Values from experiment

## Na2Se (Fm-3m, anti-fluorite, 298 K)
Experimental results
unit cell: a = 6.83 Å

## TaB2 (P6/mmm, C32 (AlB2 type))
Experimental results
unit cell: a = 3.1 Å, c = 3.23 Å

## MgY (Pm-3m, CsCl type, 298 K)
Experimental results
unit cell: a = 3.79 Å

## Eu2SiO4 (monoclinic, 298 K)
Experimental results
unit cell: a = 5.66 Å, b = 7.1 Å, c = 11.52 Å

## BaTiO3 (orthorhombic, 263 K)
Experimental results
unit cell: a = 5.68 Å, b = 5.67 Å, c = 3.99 Å

## K2Nb3Se6 (P-6m2, powder, KNbSe2 type)
Experimental results
unit cell: a = 3.48 Å, c = 17.04 Å

## ErAl3 (Pm-3m, AuCu3 I type (L1_2))
Experimental results
unit cell: a = 4.21 Å

## KNbO3 (perovskite, cubic or pseudocubic perovskite cell)
Experimental results
unit cell: a = 4.01 Å